Experimental results

| formula | work function [eV], experimental |
|---|---|
| ZnO (film, Al-doped (AZO), degenerate n-type, typical value) | 4.6 |
| CrB2 | 3.1 |
| ZrSi2 | 3.9 |
| Ni (Richardson constant b) | 5.0239 |
| Ir ((321) face, fcc) | 5.4 |
| Mo (clean surface) | 4.3 |
| Sm (film, polycrystalline) | 2.7 |
| Fe (β, flagged relatively uncertain) | 4.62 |